Measured properties

Experiment gives Cs(HSO4)(H2SO4) (mean S-OH, protonated O, H2SO4 tetrahedra, for S-O) a bond length of 1.5 Å. Experiments find that CrOF3 (P41, shortest of five Cr-F distances, for Cr-F) has a bond length of 1.7 Å. Experiment gives IrSe2 (Pnma, orthorhombic, short Se(3)-Se(4) pair, for Se-Se) a bond length of 2.6 Å. Experiment gives YBa2Cu4O8 (Cmmm, Y-124, Ba-O1 site pair, for Ba-O) a bond length of 2.7 Å.